Measured properties

KVO3(H2O) (terminal oxygen, for V-O) | lab-measured | bond length 1.66 Å
CaMoO4 (I41/a, powder, scheelite, shorter of two Ca-O distances, for Ca-O, 1273 K) | lab-measured | bond length 2.5 Å
SnAsF7 (R32, for Sn-F) | lab-measured | bond length 2.1 Å
K3Tc2Cl8(H2O)2 (P3121, for Tc-Cl) | lab-measured | bond length 2.364 Å
NbO2 (I41/a, low-temperature tetragonal (distorted rutile), Nb(2)-O(1), for Nb-O) | lab-measured | bond length 2.02 Å
La0.88Ce0.12MnO3 (Pnma, orthorhombic perovskite, Mn-O1 bond, for Mn-O) | lab-measured | bond length 1.9647 Å
Te (helical chain, for Te-Te) | lab-measured | bond length 2.82 Å
Al2SiO5 (kyanite, mean, octahedral Al2 site, for Al-O) | lab-measured | bond length 1.913 Å
C60 (fcc fullerite, for C-C) | lab-measured | bond length 1.4 Å
KCrO3Cl (P21/c, for K-Cl) | lab-measured | bond length 3.29 Å
Pu (Im-3m, ε, from linear fit to measured data, for Pu-Pu, 749 K) | lab-measured | bond length 3.147 Å
Tl2SnTe5 (I4/mcm, tetragonal, Tl(1) site, 8 neighbours, for Tl-Te) | lab-measured | bond length 3.49 Å
Al2O3 (R-3c, corundum (ruby), shorter of two distances, Cr-doped, for Al-O) | lab-measured | bond length 1.856 Å
IrBr3 (for Ir-Br) | lab-measured | bond length 2.49 Å
PbSe (Fm-3m, NaCl type, for Pb-Se) | lab-measured | bond length 3.06 Å
Ca2SiO4 (β, mean of distances under 3 A, for Ca-O) | lab-measured | bond length 2.5 Å
La0.7Ca0.2K0.1MnO3 (for Mn-O) | lab-measured | bond length 1.942 Å
LiFePO4 (Pnma, olivine, to O(3) site, for Li-O) | lab-measured | bond length 2.189 Å
UAlIr (P-62m, Fe2P type (C22), for U-U) | lab-measured | bond length 3.71 Å
Pb9Sb8S21 (semseyite, shortest bond, first Sb site, for Sb-S) | lab-measured | bond length 2.44 Å
Mg0.3Fe0.7SiO3 (clinohypersthene (clinopyroxene), mean of 4 bonds, SiB site, for Si-O) | lab-measured | bond length 1.64 Å
Fe2.91Si0.09O4 (Fd-3m, spinel, tetrahedral site, mixed Fe/Si average, for Fe-O) | lab-measured | bond length 1.878 Å
ZrCl4 (ZrCl4 type, shortest of the inequivalent bonds, for Zr-Cl) | lab-measured | bond length 2.307 Å
SiO2 (amorphous, for Si-O, 298 K) | lab-measured | bond length 1.612 Å